When YBa2Cu3O7 (film, zero resistance, laser-ablated 0.21 um film on SrTiO3, nominal O7-delta, oxygen content not determined) is measured, the superconducting temperature is 87 K.
When Ti0.10Zr0.40Nb0.50 (quenched) is measured, the superconducting temperature is 9.8 K.
Researchers measured Zr (α, hcp) and found that its superconducting temperature is 0.55 K.
Researchers measured Rb2CsC60 (fcc fulleride) and found that its superconducting temperature is 31 K.
Researchers measured Mo6S6Br2 (Chevrel) and found that its superconducting temperature is 14 K.
Researchers measured TlBaLaCuO5 (approximate maximum value) and found that its superconducting temperature is 40 K.
Researchers measured Mo and found that its superconducting temperature is 0.91 K.
Researchers measured KFe2Se2 (approximate, nominal composition) and found that its superconducting temperature is 30 K.